## Ag0.85Al0.15
Experimental results
stacking-fault energy: 0.004 J/m²

## Cd (P63/mmc, hcp, basal I1 fault)
Experimental results
stacking-fault energy: 0.175 J/m²

## Mo0.97Cr0.03Si2 (I4/mmm, (110) face, C11b, nominal composition)
Experimental results
stacking-fault energy: 0.297 J/m²

## Au (Fm-3m, fcc)
Experimental results
stacking-fault energy: 0.032 J/m²

## Co0.88Fe0.12 (intrinsic fault, 298 K)
Experimental results
stacking-fault energy: 0.035 J/m²

## Al2O3 ((11-20) face, climb-dissociated 1/3<11-20> dislocations in 2 degree tilt boundary, bicrystal joined at 1500 C)
Experimental results
stacking-fault energy: 0.32 J/m²

## Al (fcc)
Experimental results
stacking-fault energy: 0.18 J/m²

## W2C ((0001) face, hexagonal, basal plane, approximate, isotropic elasticity, deformed at 1200-1500 C, 298 K)
Experimental results
stacking-fault energy: 0.09 J/m²

## Al2O3 ((11-20) face, from dislocation pairs in 2 degree tilt boundary, elastic theory)
Experimental results
stacking-fault energy: 0.32 J/m²

## Al (intrinsic)
Experimental results
stacking-fault energy: 0.166 J/m²

## Cu (fcc)
Experimental results
stacking-fault energy: 0.041 J/m²

## GaP0.3As0.7
Experimental results
stacking-fault energy: 0.043 J/m²